Values from experiment

| formula | cohesive energy [kJ/mol], lab-measured |
|---|---|
| Cd (enthalpy of atomisation) | 112 |
| Bi (atomisation enthalpy at 298 K, from standard state, 298 K) | 209.6 |
| Na (enthalpy of atomisation) | 107 |
| Nb (bcc, enthalpy of formation of the gas, 298 K) | 725.9 |
| Cu (standard enthalpy of atomization, not 0 K) | 338 |
| Ir (enthalpy of atomization at 25 C, 298 K) | 690 |
| Th | 571.7 |
| Al (sublimation enthalpy, standard state) | 324 |
| As (heat of atomization) | 302.5 |
| Ru (standard enthalpy of atomisation) | 669 |
| Cs (sublimation enthalpy at 298 K, 298 K) | 77.6 |
| Tb (enthalpy of atomization at 298 K, 298 K) | 388.7 |
| Bi (atomization enthalpy at 298 K, 298 K) | 207 |
| Th (Fm-3m, fcc (α-Th), enthalpy of sublimation) | 576.1 |
| Ni (enthalpy of formation of the gaseous atoms at 298 K, 298.15 K) | 429.7 |
| Na2CO3 (298 K) | 2809.5 |
| Cs (sublimation energy at 25 C, 298 K) | 78.78 |
| K (atomisation enthalpy) | 90 |
| W (standard enthalpy of atomisation, 298 K) | 850 |
| Mo (bcc, standard enthalpy of atomization, 298 K) | 658 |
| Cr (enthalpy of formation of monatomic gas at 298 K, 298 K) | 397.5 |
| Te (atomisation enthalpy at 25 C, 298 K) | 196.6 |
| K (enthalpy of atomisation) | 90 |
| Co (hexagonal, standard enthalpy of atomization at 298 K, 298 K) | 428.4 |